{"formula": "Er (value at 0 K, elastic)", "source": "measured", "Debye temperature [K]": 188}
{"formula": "PbF2 (Fm-3m, CaF2 type, elastic)", "source": "measured", "Debye temperature [K]": 219}
{"formula": "NaCl (calculated from measured elastic constants, elastic)", "source": "measured", "Debye temperature [K]": 320}
{"formula": "V3Ga (argon-quenched from 1250 °C, calorimetric, 0 K)", "source": "measured", "Debye temperature [K]": 310}
{"formula": "ZnSnAs2 (I-42d, chalcopyrite, 0 K value, calorimetric)", "source": "measured", "Debye temperature [K]": 266}
{"formula": "Zr", "source": "measured", "Debye temperature [K]": 265}
{"formula": "LuCo3B2 (calorimetric)", "source": "measured", "Debye temperature [K]": 476}
{"formula": "Li (Im-3m, bcc)", "source": "measured", "Debye temperature [K]": 344}